Reported measurements

H2O (ice I, 257 K) | lab-measured | shear modulus 3.48 GPa